Reported measurements

Measurements on Al2O3 (ceramic, hot-pressed, 99.9% dense) yield a Young's modulus of 398 GPa. Measurements on V (bcc, average) yield a Young's modulus of 131 GPa. By experiment, one obtains for Ni (293 K) a Young's modulus of 201.43 GPa. By experiment, one obtains for MgO (polycrystal, hot-pressed) a Young's modulus of 332 GPa.